Laboratory data

## Sn
Lab-measured results
heat of fusion: 1.7 kcal/mol

## Ta2O5
Lab-measured results
heat of fusion: 28.7 kcal/mol

## NH3 (solid)
Lab-measured results
heat of fusion: 1.377 kcal/mol

## BrF5 (solid)
Lab-measured results
heat of fusion: 1.36 kcal/mol

## HgI2 (I, yellow)
Lab-measured results
heat of fusion: 4.53 kcal/mol

## Er
Lab-measured results
heat of fusion: 4.757 kcal/mol

## Sn (I41/amd, β (white tin))
Lab-measured results
heat of fusion: 1.71 kcal/mol

## Sb (rhombohedral)
Lab-measured results
heat of fusion: 4.67 kcal/mol

## Pt
Lab-measured results
heat of fusion: 5.2 kcal/mol

## NaHg2
Lab-measured results
heat of fusion: 6.3 kcal/mol

## HF (solid)
Lab-measured results
heat of fusion: 0.939 kcal/mol

## MgO
Lab-measured results
heat of fusion: 18.51 kcal/mol